Measured properties

AlO(OH) (at 589 nm, diaspore, middle principal value) was studied experimentally, and its refractive index equals 1.715.
NH4Eu(SO4)2(H2O)4 (n_x of biaxial crystal, least principal value) was studied experimentally, and its refractive index equals 1.535.